Reported measurements

composition, source, density [g/cm³]
"LuVO4 (I41/amd, zircon type)", measured, 6.23
"UCo2 (Fd-3m, C15)", measured, 13.83
"Mg (polycrystal, extruded, >99.9% purity, 0.02% porosity)", measured, 1.7397
Cu(UO2)2(PO4)2(H2O)12 (torbernite), measured, 3.2